Experiment gives Y0.70Pr0.30Ba2Cu3O7 (polycrystal, oxygen content 7-δ) a unit cell of a = 3.83 Å, b = 3.9 Å, c = 11.68 Å.
Experiments find that YBa2Cu4O8 has a unit cell of a = 3.84 Å, b = 3.87 Å, c = 27.24 Å.
Experiments find that Mg2SiO4 (forsterite, 298 K) has a unit cell of a = 4.75 Å, b = 10.19 Å, c = 5.98 Å.
Experiments find that Tm (P63/mmc, hcp, 298 K) has a unit cell of a = 3.54 Å, c = 5.57 Å.
Experiments find that Fe2Ca3(SiO4)3 (Ia-3d, andradite (garnet, S1_4)) has a unit cell of a = 12.03 Å.
Experiment gives CeCuAs2 (P4/nmm, ZrCuSi2 type) a unit cell of a = 4.04 Å, c = 10.11 Å.
Experiments find that Cs2KTmCl6 (Fm-3m, elpasolite (cubic K2NaAlF6 type)) has a unit cell of a = 11.07 Å.
Experiments find that Pd (polycrystal, coarse-grained reference sample) has a unit cell of a = 3.89 Å.
Experiments find that CeIrIn5 (tetragonal) has a unit cell of a = 4.67 Å, c = 7.5 Å.
Experiments find that Li2FeMn3O8 (Fd-3m, spinel) has a unit cell of a = 8.25 Å.
Experiments find that Cs2PuCl6 (J1_13 type) has a unit cell of a = 7.44 Å, c = 6.04 Å.
Experiment gives Ag2S (high-argentite, cubic (I), 873 K) a unit cell of a = 6.27 Å.
Experiments find that V (cubic) has a unit cell of a = 3.04 Å.
Experiment gives ScTe (hexagonal, 298 K) a unit cell of a = 4.12 Å, c = 6.75 Å.
Experiment gives La0.5Ca0.5Mn0.8Fe0.2O3 (powder, orthorhombic perovskite) a unit cell of a = 5.43 Å, b = 7.68 Å, c = 5.43 Å.
Experiment gives (SnSe)1.15VSe2 (film, VSe2 sublattice of misfit layer compound) a unit cell of a = 3.41 Å.